Values from experiment

## NaI (along [100], 300 K)
Experimental results
breakdown field: 0.8 MV/cm

## GaN
Experimental results
breakdown field: 3.9 MV/cm

## Al2O3 (ceramic, 99.6% alumina, 1.28 mm thick)
Experimental results
breakdown field: 0.18 MV/cm

## BeO (ceramic, 6.35 mm thick, density 2.85 g/cm3)
Experimental results
breakdown field: 0.09 MV/cm

## Al2O3 (ceramic, 99.5% alumina, AC dielectric strength at 60 Hz)
Experimental results
breakdown field: 0.087 MV/cm

## Al2O3 (film)
Experimental results
breakdown field: 8 MV/cm

## SiO2 (amorphous, film, thermally grown film)
Experimental results
breakdown field: 10 MV/cm

## Si3N4 (amorphous, film, PECVD film, hydrogen-containing)
Experimental results
breakdown field: 4 MV/cm